Laboratory data

By experiment, one obtains for LiF (Fm-3m, NaCl type) a zone-centre TO phonon of 307 cm⁻¹.

By experiment, one obtains for AgCl (298 K) a zone-centre TO phonon of 101 cm⁻¹.

By experiment, one obtains for KI (Fm-3m, film, NaCl structure, 90 K) a zone-centre TO phonon of 108 cm⁻¹.

By experiment, one obtains for KI a zone-centre TO phonon of 98 cm⁻¹.

By experiment, one obtains for CdTe (polished on pitch, 293 K) a zone-centre TO phonon of 140 cm⁻¹.

By experiment, one obtains for AgCl (low temperature) a zone-centre TO phonon of 120 cm⁻¹.

By experiment, one obtains for AlN (P63mc, film, wurtzite, E1, heteroepitaxial, residual stress) a zone-centre TO phonon of 671 cm⁻¹.

By experiment, one obtains for CsBr a zone-centre TO phonon of 74 cm⁻¹.

Measurements on In0.53Ga0.47As (film, zincblende, InAs-like mode, approximate, shoulder, film on InP) yield a zone-centre TO phonon of 226 cm⁻¹.

Measurements on CaSe yield a zone-centre TO phonon of 168 cm⁻¹.

By experiment, one obtains for NaBr (Fm-3m, film, NaCl structure, 200 K) a zone-centre TO phonon of 140 cm⁻¹.

Measurements on MgO (cubic) yield a zone-centre TO phonon of 396 cm⁻¹.

By experiment, one obtains for KI (table mostly at 300 K) a zone-centre TO phonon of 101 cm⁻¹.

Measurements on Si (Fd-3m, diamond, 298 K) yield a zone-centre TO phonon of 521 cm⁻¹.

Measurements on CdTe0.94Se0.06 (main mode of mixed crystal, 293 K) yield a zone-centre TO phonon of 140 cm⁻¹.

By experiment, one obtains for GaN (film, cubic (c-GaN), 0.6 um film on GaAs(001), 298 K) a zone-centre TO phonon of 552 cm⁻¹.